## Fe78B22 (amorphous, film, sputtered, 298 K)
Experimental results
saturation magnetisation: 1.55 T

## Fe2O3 (γ, approximate, magnetic recording material)
Experimental results
saturation magnetisation: 0.465 T

## Co0.74Cr0.22Nb0.04 (film, 50 nm thick sputtered recording film on Ti seed, Cr possibly segregated)
Experimental results
saturation magnetisation: 0.352 T

## BaFe12O19 (P63/mmc, magnetoplumbite, 298 K)
Experimental results
saturation magnetisation: 0.478 T

## MnFe2O4 (298 K)
Experimental results
saturation magnetisation: 0.515 T

## Bi3Fe5O12 (film, garnet, reactive ion beam sputtered film on Gd3ScGa5O12)
Experimental results
saturation magnetisation: 0.12 T

## YCo5 (P6/mmm, CaCu5 type)
Experimental results
saturation magnetisation: 1.094 T

## Sm2Fe17N3 (Sm2Fe17N3 type)
Experimental results
saturation magnetisation: 1.54 T

## Mn5Ge3C0.6 (film, approximate, 15 nm epitaxial film on Ge(111), 5 K)
Experimental results
saturation magnetisation: 0.88 T

## Y2.01Ca0.9Sm0.09Fe4.1Ge0.9O12 (film, garnet, LPE film on Gd3Ga5O12, nominal rare-earth content from melt)
Experimental results
saturation magnetisation: 0.0183 T

## Fe0.74Mn0.26 (film, body-centred tetragonal, strained 1.3 nm layers in superlattice with Ir(100), 300 K)
Experimental results
saturation magnetisation: 1.257 T

## Fe0.737Si0.166Al0.097 (sendust, 9.6 wt% Si, 5.4 wt% Al)
Experimental results
saturation magnetisation: 1 T